Measurements on SrAl3(PO4)2(OH)5(H2O) (goyazite, calculated from X-ray cell) yield a density of 3.3 g/cm³. Measurements on FeCO3 (R-3c, siderite, from X-ray cell) yield a density of 3.9 g/cm³. By experiment, one obtains for SrCO3 (strontianite, specific gravity of mineral) a density of 3.7 g/cm³. Measurements on Rb2MnGe3S8 (orthorhombic, calculated from X-ray cell) yield a density of 3.1 g/cm³. By experiment, one obtains for C (graphite, specific gravity) a density of 2.2 g/cm³. By experiment, one obtains for ZrC (theoretical (full) density) a density of 6.7 g/cm³. Measurements on Ni73.8P26.2 (amorphous) yield a density of 7.7 g/cm³. Measurements on K2CuCl4(H2O)2 (mitscherlichite) yield a density of 2.4 g/cm³. By experiment, one obtains for Gd2Si2O7 (Pna21) a density of 5.5 g/cm³. Measurements on Ca3Fe2(SiO4)3 (andradite) yield a density of 3.8 g/cm³. Measurements on NH4Al(SO4)2(H2O)12 (Pa-3, tschermigite) yield a density of 1.6 g/cm³. Measurements on Eu3O4 yield a density of 8.1 g/cm³. By experiment, one obtains for Rb2Hg6S7 a density of 6.7 g/cm³. Measurements on XeF6 (I (monoclinic)) yield a density of 3.6 g/cm³. By experiment, one obtains for Nd (hexagonal) a density of 7 g/cm³. Measurements on Pb6Bi2S9 (heyrovskyite) yield a density of 7.2 g/cm³.